Reported measurements

Cs3Sb (effective value, derived using the 1.6 eV optical gap) | measured | electron affinity 0.45 eV
CdF2 (Fm-3m, fluorite) | measured | electron affinity 4 eV